Measured properties

## (Fe0.75Mn0.25)75P16B6Al3 (amorphous)
Measured results
Curie temperature: 221 K

## EuC2
Measured results
Curie temperature: 20 K

## Dy (helical to ferromagnetic)
Measured results
Curie temperature: 85 K

## CdCr2Se4 (Fd-3m, spinel)
Measured results
Curie temperature: 129.5 K

## CrBr3 (from scaling fit to critical-region magnetisation data)
Measured results
Curie temperature: 32.841 K

## Fe3C
Measured results
Curie temperature: 483 K

## MnAu4
Measured results
Curie temperature: 360 K

## Li1.1Fe0.7Ti1.2O4 (spinel, annealed, approximate)
Measured results
Curie temperature: 270 K

## La0.67Ba0.22Sr0.11Mn0.9Fe0.1O3 (Pnma, orthorhombic perovskite)
Measured results
Curie temperature: 190 K

## Fe3O4 (inverse spinel, approximate)
Measured results
Curie temperature: 850 K

## CuFe2O4
Measured results
Curie temperature: 768 K

## Nd(Co0.67Fe0.33)9Si2 (I41/amd, polycrystal, BaCd11-derived tetragonal)
Measured results
Curie temperature: 551 K